- Mg0.8Ni1.2SiO4 (olivine, Ni-Mg interdiffusion, for Ni, along c, 1623 K): diffusion coefficient (experimental) 1.5e-11 cm²/s
- GaAs (concentration-dependent, value at surface concentration, doped-oxide ZnO-SiO2 source, for Zn, 873 K): diffusion coefficient (experimental) 1.6e-12 cm²/s